Reported measurements

CaCO3 (R-3c, at 198 nm, calcite, along c, 298 K) by measurement -> refractive index 1.6
Si (infrared ATR crystal) by measurement -> refractive index 3.4
CsF (at 589 nm, cubic, 298 K) by measurement -> refractive index 1.5
Ca(BiO)2(CO3)2 (at 589 nm, greatest principal value) by measurement -> refractive index 2.1
ZnTe (visible light, region of no absorption) by measurement -> refractive index 3
NH4F (solid, extrapolated to infinite wavelength) by measurement -> refractive index 1.3
NaIO4 (I41/a, at 589 nm, H0_4, tetragonal, along c) by measurement -> refractive index 1.7
Al6Si2O13 (at 589 nm, mullite, mean index) by measurement -> refractive index 1.6
Gd2SiO5 (1.0% Ce-doped) by measurement -> refractive index 1.9
Na2Ca(CO3)2 (at 589 nm, least principal value) by measurement -> refractive index 1.5
CuGaSe2 (at 780 nm, in the basal plane) by measurement -> refractive index 3
K2MoOS3(KCl) (at 660 nm, along b, 298 K) by measurement -> refractive index 1.9
Sb (at 656 nm, bulk metal) by measurement -> refractive index 3.1
LiF (visible) by measurement -> refractive index 1.4
(VO)2H2(SO4)3(H2O)15 (at 589 nm, minasragrite, greatest principal value) by measurement -> refractive index 1.5
RbCl (at 10000 nm, cubic) by measurement -> refractive index 1.5
Ca6(H2O)6Mn9O6(PO4)9(H2O)3 (Cc, at 589 nm, robertsite, least principal value) by measurement -> refractive index 1.8
NaHSO4(H2O)1 (at 589 nm, greatest principal value, 298 K) by measurement -> refractive index 1.5
Al2O3 (sapphire, far infrared, 167 to 500 um, in the basal plane) by measurement -> refractive index 3.1
TiO2 (P42/mnm, at 589.3 nm, rutile, along c, 298 K) by measurement -> refractive index 2.9
MgO (infrared) by measurement -> refractive index 1.7
C (diamond, visible light) by measurement -> refractive index 2.4
Al2SiO4F2 (at 589 nm, topaz) by measurement -> refractive index 1.6
Cr (film, at 582 nm) by measurement -> refractive index 3.2
SrS2O6(H2O)4 (at 492 nm, rhombohedral, in the basal plane) by measurement -> refractive index 1.5
Na3PO4(H2O)12 (at 589 nm, trigonal, single index listed) by measurement -> refractive index 1.4
LiNbO3 (at 1014 nm, along c) by measurement -> refractive index 2.2
Be3Al2Si6O18 (at 589 nm, beryl, golden beryl, along c) by measurement -> refractive index 1.6
ZnSe (at 10200 nm) by measurement -> refractive index 2.4
GaAs (at 1300 nm) by measurement -> refractive index 3.4
PbO (at 589 nm, orthorhombic, middle principal value) by measurement -> refractive index 2.6
Ca(Al2Si7O18)(H2O)6 (at 589 nm, heulandite, single value) by measurement -> refractive index 1.5